Measured properties

Experiments find that MgAl2O4 (isotropic average from single-crystal moduli, 750 K) has a transverse speed of sound of 5.4 km/s.

Experiments find that Ge has a transverse speed of sound of 3.3 km/s.

Experiment gives Ni2SiO4 (Pnma, olivine, Hill average from measured single-crystal elastic constants, 298 K) a transverse speed of sound of 4 km/s.

Experiments find that Fe2.22Mg0.39Ca0.21Mn0.18Al2Si3O12 (Ia-3d, garnet, displacement [001], along [110]) has a transverse speed of sound of 4.7 km/s.

Experiment gives Fe2O3 (hematite) a transverse speed of sound of 4.2 km/s.

Experiment gives Be4B (ceramic, contains BeO and BeB2 impurities, some porosity) a transverse speed of sound of 8.4 km/s.

Experiments find that Fe2O3 (R-3c, polycrystal, α-corundum structure) has a transverse speed of sound of 4.2 km/s.

Experiment gives SrTiO3 (Pm-3m, perovskite, cubic, Hill average of single-crystal constants, 298 K) a transverse speed of sound of 4.8 km/s.

Experiment gives Na0.47Ca0.53Al1.53Si2.47O8 (plagioclase, displacement along [010], along [101]) a transverse speed of sound of 3.1 km/s.

Experiments find that Ni (polarized along [1-10], along [110], 293 K) has a transverse speed of sound of 2.4 km/s.

Experiment gives KMnF3 (Pm-3m, perovskite, Hill average of single-crystal constants, 298 K) a transverse speed of sound of 3 km/s.

Experiments find that BeO (P63mc, wurtzite, Hill average from single-crystal constants, 298 K) has a transverse speed of sound of 7.3 km/s.

Experiment gives NH4I (Fm-3m, polycrystal, B1) a transverse speed of sound of 1.3 km/s.

Experiments find that Co (along c, 293 K) has a transverse speed of sound of 2.9 km/s.

Experiments find that Pb (along [100], 293 K) has a transverse speed of sound of 1.1 km/s.

Experiments find that NaCl (Fm-3m, halite) has a transverse speed of sound of 2.6 km/s.

Experiments find that MnP (polarised along a, along c, 296 K) has a transverse speed of sound of 4.2 km/s.

Experiment gives Y3Al5O12 (garnet, along [100], 298 K) a transverse speed of sound of 5 km/s.

Experiments find that TlBr (along [111], 293 K) has a transverse speed of sound of 1.2 km/s.

Experiment gives NaBi(MoO4)2 (scheelite type, polarised along [010], along [100]) a transverse speed of sound of 2.4 km/s.

Experiments find that Mg1.6Fe0.4SiO4 (Pnma, olivine, 298 K) has a transverse speed of sound of 4.6 km/s.

Experiments find that MgAl5.2O8.8 (Fd-3m, spinel, displacement along [001], along [110]) has a transverse speed of sound of 6.6 km/s.

Experiments find that MgO (along [111], 293 K) has a transverse speed of sound of 5.7 km/s.

Experiment gives Al (isotropic medium value, 298 K) a transverse speed of sound of 3.1 km/s.

Experiments find that TiO2 (P42/mnm, rutile, polarised along [1-10], along [110]) has a transverse speed of sound of 3.3 km/s.

Experiment gives Si (from measured elastic constants, along [001]) a transverse speed of sound of 5.8 km/s.

Experiments find that Ca3Al2(SiO4)3 (Ia-3d, grossular (garnet)) has a transverse speed of sound of 5.4 km/s.

Experiment gives Na0.91Ca0.09Al1.09Si2.91O8 (plagioclase, displacement along [001], along [100]) a transverse speed of sound of 3.3 km/s.

Experiments find that MnF2 (P42/mnm, rutile, Hill average of single-crystal constants, 300 K) has a transverse speed of sound of 2.8 km/s.

Experiment gives Mn1.65Fe1.305Mg0.006Ca0.039Al2Si3O12 (Ia-3d, garnet, polarised in (100) plane, along [100]) a transverse speed of sound of 4.7 km/s.

Experiments find that NaCl (along [100]) has a transverse speed of sound of 2.4 km/s.

Experiment gives Cu3AsS4 (298 K) a transverse speed of sound of 3.3 km/s.